composition, source, refractive index
"BaBe2Si2O7 (Pna21, at 589 nm, barylite, natural, Franklin, least principal value)", measured, 1.7
"CdS (uniaxial form, typical value, along c)", measured, 2.5
"Ca3Si2O7 (at 589 nm, rankinite, biaxial crystal)", measured, 1.6
"K2Ca23Si12O48 (at 589 nm, probably hexagonal, in the basal plane)", measured, 1.7
"TiO2 (P42/mnm, at 546 nm, rutile, in the basal plane, 298 K)", measured, 2.7
"LiNbO3 (trigonal, 298 K)", measured, 2.3
YF3 (at 10000 nm), measured, 1.4
"HgGa2S4 (at 1150 nm, along c, 293 K)", measured, 2.4
"FeCl2 (at 589 nm, lawrencite, hexagonal)", measured, 1.6
"Mn7(AsO4)2(OH)8 (at 589 nm, allactite, least principal value)", measured, 1.8
"Cr (film, at 500 nm)", measured, 2.9
Sc2O3, measured, 2
Fe (at 800 nm), measured, 3
"CdTe (polycrystal, near infrared transmission peak)", measured, 2.7
"K2FeCl5(H2O) (Pnma, at 589 nm, erythrosiderite, greatest principal value)", measured, 1.8
"ZrF4 (at 589 nm, middle principal value)", measured, 1.6